In the laboratory, Ga0.515In0.485P (film, direct, photoluminescence) shows a band gap of 1.9 eV.
In the laboratory, AgGaGe5Se12 (orthorhombic) shows a band gap of 2.13 eV.
In the laboratory, Mg0.22Zn0.78O (P63mc, film, wurtzite) shows a band gap of 3.72 eV.
According to lab measurements, AlAs (F-43m, zincblende, indirect) has a band gap of 2.32 eV.
According to lab measurements, Al0.2Ga0.8Sb (cast ingot, p-type 8.6e17 to 2.8e18 cm-3, optical, 300 K) has a band gap of 0.94 eV.
In the laboratory, SnS (undoped, p-type, vapour-grown, 298 K) shows a band gap of 1.18 eV.
In the laboratory, TiO2 (I41/amd, anatase) shows a band gap of 3.23 eV.
In the laboratory, GaN (300 K) shows a band gap of 3.36 eV.
According to lab measurements, Cu2ZnSnSe4 (film, 90 K) has a band gap of 1.07 eV.
According to lab measurements, Hg3In2Te6 (defect zincblende, direct, 300 K) has a band gap of 0.72 eV.
According to lab measurements, HgI2 (red crystal) has a band gap of 2.13 eV.
According to lab measurements, SiO2 (indirect) has a band gap of 9.0 eV.